Laboratory data

Measurements on Ta (for H) yield an activation energy of diffusion of 0.16 eV.

Measurements on Ge (interstitial diffusion, p-type crystals, for Cu, 623 to 1023 K) yield an activation energy of diffusion of 0.33 eV.

Measurements on Pb (Pb against 8.4-52.7 at.% Tl alloys, for Tl, 543 to 588 K) yield an activation energy of diffusion of 1.1 eV.

Measurements on AlSb (F-43m, zincblende, for Cu, 420 to 770 K) yield an activation energy of diffusion of 0.36 eV.

Measurements on SiO2 (amorphous, for Na, 523 to 846 K) yield an activation energy of diffusion of 1.1 eV.

Measurements on Ge (low-defect crystal, for Co, 1023 to 1123 K) yield an activation energy of diffusion of 1.1 eV.

By experiment, one obtains for Hg0.8Cd0.2Te (fast component, high Hg pressure, interstitial mechanism, at fixed Hg pressure, for Hg, 673 to 763 K) an activation energy of diffusion of 0.54 eV.

By experiment, one obtains for Si (for Ga) an activation energy of diffusion of 3.4 eV.

By experiment, one obtains for KCl (Fm-3m, NaCl type, for Cl, 773 to 1013 K) an activation energy of diffusion of 2.2 eV.

By experiment, one obtains for Na (local Arrhenius slope at low temperature, for Na) an activation energy of diffusion of 0.37 eV.

Measurements on Si3N4 (amorphous, film, LPCVD film with about 3 at% H, approximate value, for H, 973 to 1273 K) yield an activation energy of diffusion of 3 eV.

By experiment, one obtains for SiC (α, for Si, along c, 2273 to 2573 K) an activation energy of diffusion of 7.2 eV.

By experiment, one obtains for CsI (for Tl, 713 to 843 K) an activation energy of diffusion of 1.5 eV.

Measurements on Ge (for Al) yield an activation energy of diffusion of 3.2 eV.

By experiment, one obtains for GaAs (anomalous diffusion, for Cd, 1123 to 1423 K) an activation energy of diffusion of 2.6 eV.

By experiment, one obtains for CaO (for Ca, 1273 to 1673 K) an activation energy of diffusion of 1.5 eV.

Measurements on ScH1.98 (for H, 773 to 1053 K) yield an activation energy of diffusion of 0.79 eV.

By experiment, one obtains for CdTe (undoped, for Cd) an activation energy of diffusion of 2.1 eV.

By experiment, one obtains for Ge (high-defect crystal, for Co, 1023 to 1123 K) an activation energy of diffusion of 0.88 eV.

By experiment, one obtains for Al (for H) an activation energy of diffusion of 0.47 eV.

By experiment, one obtains for GaSb (intrinsic, for Ga, 923 to 973 K) an activation energy of diffusion of 3.1 eV.

Measurements on RbAg4I5 (for Ag) yield an activation energy of diffusion of 0.084 eV.

Measurements on Nb (Im-3m, bcc, second term of two-exponential fit, for Nb, 1353 to 2693 K) yield an activation energy of diffusion of 4.5 eV.

By experiment, one obtains for Si (unstrained, for Ge) an activation energy of diffusion of 4.7 eV.